Reported measurements

- CaTiO3 (ceramic, perovskite): static permittivity (measured) 150
- RbHSO4 (epsilon33, at 100 kHz, along x3, 298 K): static permittivity (measured) 10
- HfO2 (film, mixed monoclinic and orthorhombic, at 100 kHz, ALD film annealed at 1030 C, slight Al interdiffusion, 298 K): static permittivity (measured) 15
- PbNi0.1667Nb0.3333Ti0.345Zr0.155O3 (ceramic, constant stress, near morphotropic phase boundary): static permittivity (measured) 7000
- Ca(Sm0.5Ta0.5)O3 (ceramic, perovskite, microwave frequency): static permittivity (measured) 26
- Ba3Co0.125Mg0.875Ta2O9 (ceramic, at microwave frequencies): static permittivity (measured) 23
- PbMg0.2233Nb0.4467Ti0.33O3 (clamped, domain-engineered multidomain, (001) cut, along c, 298 K): static permittivity (measured) 680
- SmBa2SbO6 (Fm-3m, at 1 MHz): static permittivity (measured) 12
- MgF2: static permittivity (measured) 5.1
- KAlSi3O8 (microcline, 298 K): static permittivity (measured) 5.48
- CaSO4(H2O)2 (tensor component 33, 298 K): static permittivity (measured) 10.3
- Pb0.905La0.095Zr0.65Ti0.35O3 (ceramic): static permittivity (measured) 5500
- La2O3 (film, approximate, poorly crystallized film, no air exposure): static permittivity (measured) 20
- BaTiO3 (tetragonal perovskite, unclamped, along c): static permittivity (measured) 170
- Ba0.95La0.05Zn0.35Nb0.65O3 (ceramic, microwave frequency): static permittivity (measured) 42.4
- KH2PO4 (at 1 MHz, along a, 298 K): static permittivity (measured) 44.3
- MgO (bulk material, approximate): static permittivity (measured) 9.8
- CaF2 (at about 100 MHz): static permittivity (measured) 6.7
- Ba(Zn0.5W0.5)O3 (ceramic, at microwave frequency): static permittivity (measured) 29
- MgO: static permittivity (measured) 9.05
- As2Se3 (amorphous): static permittivity (measured) 12.25
- BaTiO3 (film, at 1 kHz, evaporated): static permittivity (measured) 200
- Pb5Ge3O11 (at 10 kHz, 323 K): static permittivity (measured) 60
- ZnS (P63mc, wurtzite): static permittivity (measured) 9.6